Measured properties

Kr (solid, at 760 Torr) by measurement -> melting point 115.8 K
H2 (solid, triple point, normal hydrogen) by measurement -> melting point 13.956 K
BaMg2 (P63/mmc, C14 Laves) by measurement -> melting point 880 K
Na2O (gamma) by measurement -> melting point 1405 K
Cu3SbSe4 (may be onset of peritectic decomposition) by measurement -> melting point 721 K
CoSb3 by measurement -> melting point 1123 K
UB2 by measurement -> melting point 2703 K
H2S (cubic) by measurement -> melting point 187.61 K
Na2B8O13 by measurement -> melting point 1073 K
Cu5Gd (congruent) by measurement -> melting point 1205 K
HfN by measurement -> melting point 3589 K
Lu (α) by measurement -> melting point 1936 K
Bi2Se3 by measurement -> melting point 978 K
TiO2 (rutile) by measurement -> melting point 2100 K
POF2Br by measurement -> melting point 188.2 K
Al2O3 (ceramic, alumina) by measurement -> melting point 2320 K
PSF3 by measurement -> melting point 124.4 K
V (Im-3m, bcc) by measurement -> melting point 2160 K
As (α, trigonal) by measurement -> melting point 1090 K
MnO by measurement -> melting point 2057 K
Mg2Ge (Fm-3m, antifluorite) by measurement -> melting point 1388 K
H2O (ice) by measurement -> melting point 273 K
Cu3SbSe4 (I-42m, approximate) by measurement -> melting point 734 K
Ba(PO3)2 by measurement -> melting point 1153 K